Laboratory data

ZrSiO4 (zircon, approximate value) was studied experimentally, and its density equals 4.7 g/cm³.
CuCl (γ, cubic) was studied experimentally, and its density equals 4.136 g/cm³.
As measured, Ba(UO2)2(PO4)2(H2O)6 (metauranocircite) is found to have a density of 4 g/cm³.
Co (P63/mmc, hcp, 293 K) was studied experimentally, and its density equals 8.8 g/cm³.
As measured, GaI3NH3 (powder, 298 K) is found to have a density of 3.635 g/cm³.
As measured, Pt (commercial grade) is found to have a density of 21.5 g/cm³.
As measured, Al(PO3)3 (cubic, calculated from lattice parameter) is found to have a density of 2.73 g/cm³.
As measured, Ca3Fe2(SiO4)3 (Ia-3d, andradite, natural gem mineral) is found to have a density of 3.85 g/cm³.
As measured, C (graphite, variable, 298 K) is found to have a density of 2.25 g/cm³.
As measured, Na (293 K) is found to have a density of 1 g/cm³.
Na8Al6Si6O24SO4 (P-43m, nosean, calculated from unit cell) was studied experimentally, and its density equals 2.205 g/cm³.
MoBe12 was studied experimentally, and its density equals 3.03 g/cm³.
As measured, Al2SiO5 (Pnnm, andalusite, listed as specific gravity) is found to have a density of 3.2 g/cm³.
As measured, AgFe2S3 (Pmmm, argentopyrite, orthorhombic, 298 K) is found to have a density of 4.269 g/cm³.
As measured, (NH3OH)Cl (solid, 290 K) is found to have a density of 1.67 g/cm³.
As measured, SiC (α, hexagonal) is found to have a density of 3.217 g/cm³.
Os (P63/mmc, hcp, uncertain, 298 K) was studied experimentally, and its density equals 22.57 g/cm³.
As measured, Mg3NF3 (Pm-3m, powder, cubic, X-ray density) is found to have a density of 3.18 g/cm³.
As measured, HNO3(H2O)3 (P212121, orthorhombic, 85 K) is found to have a density of 1.621 g/cm³.
As measured, SiS2 (Ibam, orthorhombic) is found to have a density of 2.02 g/cm³.
CaFeSi2O6 (C2/c, hedenbergite, calculated from X-ray cell) was studied experimentally, and its density equals 3.64 g/cm³.
MgAl2O4 was studied experimentally, and its density equals 3.59 g/cm³.
As measured, LaB3O6 (C2/c, calculated from X-ray cell) is found to have a density of 4.219 g/cm³.
VB was studied experimentally, and its density equals 5.62 g/cm³.
As measured, K2Mn(SO4)2 is found to have a density of 3.031 g/cm³.
As measured, Ga2Sn2S5 (orthorhombic, X-ray density) is found to have a density of 4.241 g/cm³.
As measured, Al (listed as specific gravity) is found to have a density of 2.6989 g/cm³.
Cu0.20Y2Sn0.95S5 (orthorhombic) was studied experimentally, and its density equals 4.696 g/cm³.
As measured, NbBe12 (tetragonal, theoretical density) is found to have a density of 2.91 g/cm³.
As measured, RbLaGeS4 (orthorhombic, calculated from X-ray cell) is found to have a density of 3.663 g/cm³.
As measured, SiO2 (quartz, pigment, from specific gravity) is found to have a density of 2.66 g/cm³.
As measured, PbMnTeO6 (kuranakhite, X-ray density) is found to have a density of 6.7 g/cm³.